Reported measurements

## YCrO3 (canted)
Measured results
magnetic order: antiferromagnetic

## MnFe2O4 (298 K)
Measured results
magnetic order: ferrimagnetic